Experimental results

| formula | Néel temperature [K], experimental |
|---|---|
| TbCuGe2 (Cmcm, CeNiSi2 type) | 39 |
| Tb3Ga5O12 (garnet) | 0.25 |